According to lab measurements, U (polycrystal, β, for Co, 965 to 1036 K) has a diffusion prefactor D0 of 0.015 cm²/s.

According to lab measurements, Cu (for Pb, 1008 to 1225 K) has a diffusion prefactor D0 of 0.862 cm²/s.

In the laboratory, Si (for Ga, 1373 to 1623 K) shows a diffusion prefactor D0 of 3.6 cm²/s.

According to lab measurements, Cr0.047Ni0.953 (polycrystal, for Fe, 1286 to 1536 K) has a diffusion prefactor D0 of 2.48 cm²/s.

In the laboratory, Co0.25Ni0.75 (intrinsic diffusion in concentration gradient, for Ni, 1263 to 1423 K) shows a diffusion prefactor D0 of 0.372 cm²/s.

In the laboratory, GaAs (n-type Si-doped, deuterium used as tracer, for H) shows a diffusion prefactor D0 of 115 cm²/s.

In the laboratory, Fe (Fm-3m, γ (fcc), for P) shows a diffusion prefactor D0 of 28.3 cm²/s.

According to lab measurements, Co0.7Mn0.3 (interdiffusion, for Co-Mn, 1133 to 1423 K) has a diffusion prefactor D0 of 0.721 cm²/s.

In the laboratory, Ag0.524Zn0.476 (β, tracer self-diffusion, for Ag, 673 to 883 K) shows a diffusion prefactor D0 of 0.00455 cm²/s.

In the laboratory, Si (negative-defect term, proportional to n/ni, for Sb) shows a diffusion prefactor D0 of 15 cm²/s.

In the laboratory, Cd (chemical diffusion, 0-4.0 at% Hg, for Hg, 429 to 475 K) shows a diffusion prefactor D0 of 2.57 cm²/s.

In the laboratory, Zr (α, chemical diffusion, 1.15 at% Pu, for Pu, 973 to 1073 K) shows a diffusion prefactor D0 of 11.1 cm²/s.

In the laboratory, InAs (for Ge) shows a diffusion prefactor D0 of 3.7e-06 cm²/s.

According to lab measurements, Ag (self-diffusion, for Ag) has a diffusion prefactor D0 of 0.4 cm²/s.

According to lab measurements, Ag2S (α, for Cu) has a diffusion prefactor D0 of 0.00012 cm²/s.

According to lab measurements, Al (polycrystal, for Al, 573 to 923 K) has a diffusion prefactor D0 of 2.25 cm²/s.

According to lab measurements, NaCl (for Cs, 869 to 971 K) has a diffusion prefactor D0 of 162 cm²/s.

According to lab measurements, Mo (high-energy term of two-exponential fit, for Mo, 1363 to 2723 K) has a diffusion prefactor D0 of 139 cm²/s.

According to lab measurements, GaAs (pairs with Q/R = 17400 K, for Ag, 773 to 1373 K) has a diffusion prefactor D0 of 0.0025 cm²/s.

In the laboratory, Si (vacancy mechanism contribution, for Si) shows a diffusion prefactor D0 of 0.92 cm²/s.

In the laboratory, V (bcc, dilute limit, for D) shows a diffusion prefactor D0 of 0.00038 cm²/s.

According to lab measurements, Cu (for O, 830 to 1280 K) has a diffusion prefactor D0 of 0.0097 cm²/s.

According to lab measurements, Be (hcp, for Be, in the basal plane, 836 to 1342 K) has a diffusion prefactor D0 of 0.52 cm²/s.

In the laboratory, Ta (for C) shows a diffusion prefactor D0 of 0.0257 cm²/s.